Experimental results

In the laboratory, Cu2Pb2(SeO4)(SeO3)(OH)4 (schmiederite) shows a unit cell of b = 5.712 Å.
In the laboratory, K2Pt4Se6 (powder, K2Pt4S6 type) shows a unit cell of a = 7.36 Å, c = 19.35 Å.